AlN (P63mc, wurtzite) was studied experimentally, and its elastic constant C12 equals 148 GPa. InSb (293 K) was studied experimentally, and its elastic constant C12 equals 37 GPa. As measured, Al2O3 (1800 K) is found to have an elastic constant C12 of 158 GPa. Si (Fd-3m, diamond) was studied experimentally, and its elastic constant C12 equals 64 GPa.